compound, source, unit cell
"Rb4Ag4Sn2(P2Se6)3 (monoclinic, 148 K)", measured, "a = 11.189 Å, b = 7.688 Å, c = 21.85 Å"
"Ni2.62Ti0.69O4 (Fd-3m, powder, defect spinel)", measured, a = 8.342 Å
Gd2Co7H2.6, measured, "a = 5.012 Å, c = 39.043 Å"
"KHF2 (cubic, high-temperature phase, above 196 C)", measured, a = 6.36 Å
Ca4Al8Si16O48(H2O)16 (laumontite), measured, "a = 7.57 Å, b = 13.1 Å, c = 14.75 Å"
HfSi2 (ZrSi2 type), measured, "a = 3.677 Å, b = 14.55 Å, c = 3.649 Å"
"BiOCl (P4/nmm, tetragonal)", measured, "a = 3.883 Å, c = 7.347 Å"
"Mn2Y8(SiO4)6O2 (P63/m, apatite)", measured, "a = 9.32 Å, c = 6.69 Å"
YbMn2O5 (298 K), measured, "a = 7.23 Å, b = 8.4 Å, c = 5.67 Å"
"NaGaGe3O8 (high albite, 298 K)", measured, "a = 8.451 Å, b = 13.372 Å, c = 7.371 Å"
"Y0.5Al2.7Si9.3O0.9N15.1 (α-sialon (α-Si3N4 type), trigonal)", measured, "a = 7.829 Å, c = 5.708 Å"
"K2PbCu(NO2)6 (Fm-3, K3Co(NO2)6 type)", measured, a = 10.65 Å
EuBr3 (PuBr3 type), measured, a = 4.013 Å
"ZnSnAs2 (F-43m, zincblende, Zn and Sn statistically distributed)", measured, a = 5.851 Å
"NaLiS (P4/nmm, anti-PbFCl)", measured, "a = 4.026 Å, c = 6.495 Å"
"Cs2CuCl2.2Br1.8 (I4/mmm, tetragonal, 298 K)", measured, "a = 5.274 Å, c = 16.735 Å"
"TaN0.50 (hcp metal sublattice, N-rich phase boundary)", measured, "a = 3.048 Å, c = 4.919 Å"
NaMnSi2O6 (namansilite), measured, "a = 9.513 Å, b = 8.615 Å, c = 5.356 Å"
"Gd (P63/mmc, hcp, 106 K)", measured, "a = 3.629 Å, c = 5.796 Å"
Cu2CdSnS4 (tetragonal), measured, a = 5.581 Å
"Ni2P (as-cast multiphase sample, about 0.2 at.% Sn)", measured, c = 3.389 Å
"MgSO4(Na2SO4)3 (vanthoffite, monoclinic)", measured, "a = 9.797 Å, b = 9.217 Å, c = 8.199 Å"
GaAs (300 K), measured, a = 5.654 Å
"Ca9.6Ag0.4(PO4)6(OH)1.6 (P63/m, apatite)", measured, "a = 9.441 Å, c = 6.901 Å"